Laboratory data

According to lab measurements, Bi1.7Pb0.25Sr1.47Ca2.54Cu3.1O10 (orthorhombic, unspecified oxygen excess delta) has a superconducting temperature of 105 K.